Measured properties

SiO2 (quartz) by measurement -> static permittivity 4.2
TiO2 (P42/mnm, powder, rutile, powder state) by measurement -> static permittivity 114
SmAlO3 (ceramic, at 10 GHz) by measurement -> static permittivity 20.4
SiO2 (amorphous, typical value, 293 K) by measurement -> static permittivity 4.2
Ga2O3 (C2/m, β, approximate) by measurement -> static permittivity 10
(CaTiO3)0.5(Pb(Mg0.3333Nb0.6667)O3)0.5 (ceramic, at microwave frequency) by measurement -> static permittivity 197.8
AlN (ceramic, at 1 MHz, translucent commercial grade) by measurement -> static permittivity 9.2
K0.5Bi0.5TiO3 (ceramic, tetragonal perovskite, at 1 kHz, unpoled, 94.3% dense, 298 K) by measurement -> static permittivity 632
Ge by measurement -> static permittivity 15.9
PbZr0.53Ti0.47O3 (film, perovskite, 0.67 um sol-gel film, 10 mol% excess PbO, annealed at 600 C, 298 K) by measurement -> static permittivity 950
SiO2 (amorphous, vitreous silica, at 8600 MHz, synthetic Type III, 298 K) by measurement -> static permittivity 3.82
CaSO4 (anhydrite) by measurement -> static permittivity 6.3
Ta2O5 (film, reactively evaporated film) by measurement -> static permittivity 16
Sm0.5Li0.25Na0.25TiO3 (ceramic, microwave frequency) by measurement -> static permittivity 90
Ba4(Nd0.95Bi0.05)9.33Ti18O54 (ceramic, microwave frequency) by measurement -> static permittivity 83.9
CaTi0.6Al0.2Nb0.2O3 (ceramic, at 7 GHz) by measurement -> static permittivity 55.7